AgGaSnSe4 has a bandgap of 1.7 eV.

The conduction band of tin(IV) sulfide (SnS2) lies about 2.2 eV above its valence band.

Y2Rh3Sn5 is a metallic conductor, and has no bandgap.

The valence and conduction bands of tin telluride (SnTe) are separated by 0.18 eV.